Laboratory data

Measurements on Ho2Fe3Si5 (P4/mnc, Sc2Fe3Si5 type) yield a Néel temperature of 2.85 K.

Measurements on Cs3Cu2Cl7(H2O)2 yield a Néel temperature of 1.62 K.